Measured properties

When TlBr (cubic) is measured, the density is 7.55 g/cm³.
Researchers measured Ti3AlCN and found that its density is 4.5 g/cm³.